Experimental results

- MnS2 (Pa-3, for Mn): effective paramagnetic moment (lab-measured) 6.3 μB
- Er0.75Pr0.25 (polycrystal, average per rare-earth atom): effective paramagnetic moment (lab-measured) 8.51 μB
- Dy2(SO4)3(H2O)8 (for Dy, 300 K): effective paramagnetic moment (lab-measured) 10.4 μB
- Cs2CoF4 (for Co): effective paramagnetic moment (lab-measured) 4.6 μB
- UPd2Al3 (Curie-Weiss fit above 500 K, for U, along c): effective paramagnetic moment (lab-measured) 3.2 μB
- YbRh2Si2 (I4/mmm, ThCr2Si2 type, Curie-Weiss fit above about 200 K, for Yb): effective paramagnetic moment (lab-measured) 4.4 μB
- Sm2(SO4)3(H2O)8 (for Sm): effective paramagnetic moment (lab-measured) 1.67 μB
- UBi2 (P4/nmm, Cu2Sb type, for U): effective paramagnetic moment (lab-measured) 3.4 μB
- Mn3ZnN (antiperovskite, for Mn): effective paramagnetic moment (lab-measured) 2.87 μB
- Gd (powder, for Gd): effective paramagnetic moment (lab-measured) 7.8 μB
- Li2NiF4 (for Ni, 77 to 473 K): effective paramagnetic moment (lab-measured) 3.18 μB
- FeSO4(H2O)7 (hydrated salt, for Fe): effective paramagnetic moment (lab-measured) 5.25 μB
- NpOs2 (Laves phase, for Np): effective paramagnetic moment (lab-measured) 3.3 μB
- Cr0.002Au0.998 (spin-glass alloy, clusters may enhance moment, for Cr): effective paramagnetic moment (lab-measured) 4 μB
- DyCuAl (Fe2P type, for Dy): effective paramagnetic moment (lab-measured) 11 μB
- Rb(Zn0.85Li0.10Mn0.05)4As3 (polycrystal, approximate value, for Mn): effective paramagnetic moment (lab-measured) 5 μB
- CrO2 (from susceptibility above Curie point, for Cr): effective paramagnetic moment (lab-measured) 2.4 μB
- U3Cu3Sn4 (I-43d, polycrystal, Y3Au3Sb4 type, Curie-Weiss fit above 100 K, for U): effective paramagnetic moment (lab-measured) 3.34 μB
- K3MnF6 (for Mn, 298 K): effective paramagnetic moment (lab-measured) 4.95 μB
- YbAu4 (for Yb): effective paramagnetic moment (lab-measured) 4.5 μB
- UPt2Ge2 (P4/nmm, CaBe2Ge2 type, for U): effective paramagnetic moment (lab-measured) 2.93 μB
- YbCo2Zn20 (for Yb): effective paramagnetic moment (lab-measured) 4.27 μB
- UAu3Ni2 (F-43m, polycrystal, AuBe5 type, Curie-Weiss fit above 150 K, for U): effective paramagnetic moment (lab-measured) 3.5 μB
- ReI (for Re): effective paramagnetic moment (lab-measured) 0.6 μB
- Cs2CuCl4 (constant over the range, for Cu, 80 to 300 K): effective paramagnetic moment (lab-measured) 1.93 μB
- SmS (semiconducting form, ambient pressure, for Sm, 298 K): effective paramagnetic moment (lab-measured) 3.6 μB
- TbH2.88 (for Tb): effective paramagnetic moment (lab-measured) 9.5 μB
- Rh2MnTl (B2, per formula unit, one Mn, for Mn): effective paramagnetic moment (lab-measured) 4.75 μB
- ErAl1.84Ni0.16 (for Er): effective paramagnetic moment (lab-measured) 10 μB
- Lu1.65Ni21B6 (Fm-3m, modified Curie law fit, mean per Ni atom, for Ni): effective paramagnetic moment (lab-measured) 0.33 μB
- MoBr3 (effective moment at this temperature, antiferromagnetic compound, not Curie-Weiss fit, for Mo, 90 K): effective paramagnetic moment (lab-measured) 0.39 μB
- Cs2ReCl6 (for Re, 300 K): effective paramagnetic moment (lab-measured) 3.35 μB